Measured properties

Measurements on Fe0.876Pt0.124 yield a saturation moment per atom of 2.43 μB. Measurements on La(Ni0.9Al0.1)13 yield a saturation moment per atom of 0.0201 μB. By experiment, one obtains for Fe7S8 (pyrrhotite) a saturation moment per atom of 0.131 μB. Measurements on Mn0.9Ni0.9Ge (P63/mmc, Ni2In type, at 21.6 kOe, 4.2 K) yield a saturation moment per atom of 0.157 μB. Measurements on Li0.5Fe1.25Cr1.25O4 (spinel) yield a saturation moment per atom of 0.0871 μB. Measurements on PuFe2 (Fd-3m, polycrystal, C15 Laves, approximate) yield a saturation moment per atom of 0.867 μB. By experiment, one obtains for HoFe10Cr2 (I4/mmm, ThMn12 type, 293 K) a saturation moment per atom of 0.838 μB. Measurements on MgFe2O4 (spinel, 10% of Mg on tetrahedral sites, 0 K) yield a saturation moment per atom of 0.157 μB.